Reported measurements

Q: What band gap has been measured for Si (Li-drifted detector material)?
A: 1.1 eV.

Task: give the experimental result for Si (Fd-3m, diamond, 298 K).
Answer: band gap 1.1 eV

Q: What band gap has been measured for ZnS (P63mc, wurtzite, direct, 300 K)?
A: 3.9 eV.

Task: give the experimental result for Ga0.81In0.19As (film).
Answer: band gap 1.1 eV